Reported measurements

[experimental] I2 (metallization): transition pressure = 16 GPa
[experimental] BaTe (to metallic state): transition pressure = 20 GPa
[experimental] Te (beta-Po type, to bcc structure): transition pressure = 27 GPa
[experimental] Ho (hP4 (La type), to cF4 (Cu type), 298 K): transition pressure = 54 GPa
[experimental] Bi (tetragonal host-guest, to cI2-W type, upper limit of host-guest phase): transition pressure = 7.7 GPa
[experimental] NH4NO3 (III, to II, 348.3 K): transition pressure = 0.04 GPa
[experimental] CsCl (Pm-3m, CsCl type, to structure with coordination above 8): transition pressure = 65 GPa
[experimental] PuBi (Fm-3m, NaCl type, to tP2-MnHg type, 298 K): transition pressure = 10 GPa
[experimental] Yb (to bcc): transition pressure = 3.5 GPa
[experimental] ZnTe (F-43m, zincblende, to cinnabar, on pressure increase, 298 K): transition pressure = 9.3 GPa
[experimental] V (Im-3m, bcc, to rhombohedral, non-hydrostatic, approximate): transition pressure = 30 GPa
[experimental] Zr (P63/mmc, α, to ω phase, under shock loading, approximate, depends on oxygen impurity): transition pressure = 7 GPa
[experimental] O2 (solid, insulator to metal): transition pressure = 95 GPa
[experimental] Mg2SiO4 (γ (spinel), decomposes to perovskite + periclase, 1273 K): transition pressure = 24.8 GPa
[experimental] Li (to oC24, 300 K): transition pressure = 97 GPa
[experimental] PbO (P4/nmm, litharge, to orthorhombic distortion, 298 K): transition pressure = 0.7 GPa